| composition | electron mobility [cm²/(V s)], measured |
|---|---|
| GaS (n-type, under illumination, Hall, 298 K) | 25 |
| Ga2O3 (R-3c, film, α (corundum), Sn-doped, 1e17-1e20 cm-3, Mist-CVD film) | 65 |
| ZnO (2e+12 carriers per cm³, semi-insulating, hydrothermally grown, approximate value, 298 K) | 175 |
| GaN (wurtzite, n-type, free-standing HVPE template, in the basal plane, Hall, 273 K) | 1425 |
| ZnIn2S4 (R3m, rough value, 298 K) | 20 |
| InN (film, 7e+16 carriers per cm³, n-type, polycrystalline, sputtered from fully nitrided target, Hall) | 3980 |
| GaAs (n-type, lower conduction valley, low field, 298 K) | 8000 |
| PbSe (Fm-3m, halite, 298 K) | 1000 |
| C (film, diamond, homoepitaxial (111) film, P doping density 1e16 cm-3, Hall) | 600 |
| Ga2O3 (film, 3.2e+15 carriers per cm³, β, n-type, Si-doped homoepitaxial (001) layer, 298 K) | 149 |
| Ga0.5In0.5Sb (polycrystal, 3.1e+17 carriers per cm³, Te-doped, 300 K) | 6783 |
| Al (Hall, 298 K) | 10.1 |
| PbS (purest material available, drift, 300 K) | 600 |
| SiC (P63mc, film, 4.8e+17 carriers per cm³, 6H, n-type, N-doped epilayer, Hall) | 215 |
| PbTe (approximate value, 298 K) | 1700 |
| AlP (Hall, 300 K) | 80 |